Al6Si2O13 (ceramic, mullite, 293 K) | measured | thermal conductivity 7 W/(m K)
Al2O3 (ceramic, 99.8% purity, 3.92 g/cm3, grain size 6 um) | measured | thermal conductivity 30 W/(m K)
PbTe (Fm-3m, rock-salt, lattice part, 298 K) | measured | thermal conductivity 2.3 W/(m K)
BeO (P63mc, ceramic, zincite (wurtzite), hot-pressed, density 2.87 g/cm3, 873 K) | measured | thermal conductivity 40 W/(m K)
NaAlSi3O8 (albite, 293 K) | measured | thermal conductivity 2.3 W/(m K)
SnO2 (328 K) | measured | thermal conductivity 30 W/(m K)
Se (highest-purity specimen, along c, 300 K) | measured | thermal conductivity 4 W/(m K)
Ag (approximate value, bulk solid) | measured | thermal conductivity 420 W/(m K)